Experimental results

## Al (from specific gravity, 293 K)
Lab-measured results
density: 2.7 g/cm³

## CsInSnS4 (β, cubic, calculated from X-ray cell)
Lab-measured results
density: 3.85 g/cm³

## TlSbTe2 (R-3m)
Lab-measured results
density: 7.34 g/cm³

## La (298 K)
Lab-measured results
density: 6.127 g/cm³

## CrB (orthorhombic)
Lab-measured results
density: 6.17 g/cm³

## K2Si2O5
Lab-measured results
density: 2.46 g/cm³

## TaC (Fm-3m, rock-salt (B1))
Lab-measured results
density: 14.53 g/cm³

## Ba(NH2)2
Lab-measured results
density: 3.38 g/cm³